[lab-measured] GaAs (F-43m, 77 K): electron mobility = 210000 cm²/(V s)
[lab-measured] Al0.22Ga0.78As (film, 1.7e+18 carriers per cm³, n-type, Sn-doped, MBE grown at 630 C, 300 K): electron mobility = 868 cm²/(V s)
[lab-measured] AlSb (highest value measured, 298 K): electron mobility = 200 cm²/(V s)
[lab-measured] In2O3 (film, 1.2e+21 carriers per cm³, Sn-doped (ITO), sputtered from target with 10 wt% SnO2, Hall, 298 K): electron mobility = 40 cm²/(V s)
[lab-measured] GaAs (lightly doped, 300 K): electron mobility = 8500 cm²/(V s)
[lab-measured] Si (doping 1e14 cm-3, 300 K): electron mobility = 1450 cm²/(V s)
[lab-measured] SiC (P63mc, 4H, donor doping 1e16 cm-3, in the basal plane): electron mobility = 800 cm²/(V s)
[lab-measured] CdS (0.3-8 ohm cm at room temperature, Hall, 200 K): electron mobility = 240 cm²/(V s)
[lab-measured] ZnO (P63mc, film, 6.9e+17 carriers per cm³, wurtzite, n-type, undoped, repeated growth and annealing in O2): electron mobility = 27 cm²/(V s)
[lab-measured] SiC (P63mc, 4H, in the basal plane): electron mobility = 950 cm²/(V s)
[lab-measured] ZnSiAs2 (undoped, 300 K): electron mobility = 40 cm²/(V s)
[lab-measured] InAs (film, 8.3e+18 carriers per cm³, 0.2 um thin layer on GaAs, Hall): electron mobility = 2500 cm²/(V s)
[lab-measured] BaSnO3 (3e+18 carriers per cm³, undoped, flux-grown, as-grown, Hall, 298 K): electron mobility = 180 cm²/(V s)
[lab-measured] C (Fd-3m, film, diamond, n-type, P-doped 5e17 cm-3, {111} CVD film, Hall, 298 K): electron mobility = 410 cm²/(V s)
[lab-measured] CdTe (F-43m, zincblende, 300 K): electron mobility = 900 cm²/(V s)
[lab-measured] InAs0.4P0.6 (film, n-type, 5e15 to 1e16 per cm3, single-crystal epitaxial film 50-150 um thick, 77 K): electron mobility = 15000 cm²/(V s)
[lab-measured] CdS (film, 9.4e+16 carriers per cm³, cubic, n-type, polycrystalline 150 nm film, unannealed, Hall, 298 K): electron mobility = 65 cm²/(V s)
[lab-measured] In0.53Ga0.47As (1e+17 carriers per cm³, n-type, carriers is donor doping, 300 K): electron mobility = 7000 cm²/(V s)
[lab-measured] MgGa2O4 (Fd-3m, 2e+18 carriers per cm³, spinel, n-type, melt-grown, maximum value, Hall, 298 K): electron mobility = 7 cm²/(V s)
[lab-measured] Ga2O3 (film, 1.3e+18 carriers per cm³, β, Si-doped, LPCVD heteroepitaxial on α-Al2O3, (-201) textured, defect-limited, Hall): electron mobility = 42 cm²/(V s)
[lab-measured] GaAs (2.5e+17 carriers per cm³, n-type, Bridgman-grown, mainly silicon contaminated, 78 K): electron mobility = 3680 cm²/(V s)
[lab-measured] InP (film, 1.5e+15 carriers per cm³, n-type epitaxial layer, carriers = net donor density, Hall, 77 K): electron mobility = 59800 cm²/(V s)
[lab-measured] InSb (F-43m, zinc blende, 298 K): electron mobility = 77000 cm²/(V s)
[lab-measured] In0.53Ga0.47As (pure, 300 K): electron mobility = 15000 cm²/(V s)